Laboratory data

Researchers measured HfCl4 (shortest (terminal) of three M-X distances in the MX6 octahedron, for Hf-Cl) and found that its bond length is 2.295 Å.
Researchers measured CeCo4B (P6/mmm, CeCo4B type, for Co-Co) and found that its bond length is 2.46 Å.
Researchers measured LiAlO2 (γ, mean over LiO4 tetrahedron, for Li-O) and found that its bond length is 2 Å.
When Ni50Nb50 (amorphous, for Ni-Ni) is measured, the bond length is 2.5 Å.
When MgSiO3 (ilmenite, average distance, for Mg-O) is measured, the bond length is 2.08 Å.
Researchers measured FeBr2 (CdX2 type, for Fe-Br) and found that its bond length is 2.636 Å.
Researchers measured NaNH4SeO4(H2O)2 (II, Na(II)-O11', for Na-O, 148 K) and found that its bond length is 2.41 Å.
Researchers measured S (S8 molecular, for S-S) and found that its bond length is 2.04 Å.
Researchers measured ZnCr2S4 (Fd-3m, spinel, tetrahedral site, for Zn-S) and found that its bond length is 2.325 Å.
Researchers measured Nd4Re2O11 (P42/n, Re-Re pair in edge-sharing octahedra, for Re-Re) and found that its bond length is 2.421 Å.
Researchers measured K2NH(SO3)2 (C2/c, mean, corrected for libration, for S-N) and found that its bond length is 1.662 Å.
Researchers measured MnF3 (C2/c, monoclinic, distorted VF3 type, shortest of three distances in distorted octahedron, for Mn-F) and found that its bond length is 1.79 Å.